Values from experiment

## MnI2 (298 K)
Experimental results
formation enthalpy: -242.7 kJ/mol

## Tb2O3 (Ia-3, C-type (bcc), 298.15 K)
Experimental results
formation enthalpy: -1827 kJ/mol

## MgSeO4 (298 K)
Experimental results
formation enthalpy: -968.04 kJ/mol

## Bi2O3 (298 K)
Experimental results
formation enthalpy: -576 kJ/mol

## Ag2FeGeSe4 (second of two phase regions, 298 K)
Experimental results
formation enthalpy: -221.1 kJ/mol

## LiCl(H2O)2 (298.2 K)
Experimental results
formation enthalpy: -1013.6 kJ/mol

## NiCl2 (298 K)
Experimental results
formation enthalpy: -305 kJ/mol

## W5Si3 (tetragonal, 298 K)
Experimental results
formation enthalpy: -135.1 kJ/mol